Measured properties

Researchers measured AuGa2 (Fm-3m, C1) and found that its superconducting temperature is 1.12 K.
When MoNiP (P-62m, Fe2P type) is measured, the superconducting temperature is 15.5 K.
When TmBa2Cu3O7 (zero resistance) is measured, the superconducting temperature is 91.2 K.
Researchers measured Nb3Sn0.5Zr0.5 (Pm-3n, Cr3Si type) and found that its superconducting temperature is 16.5 K.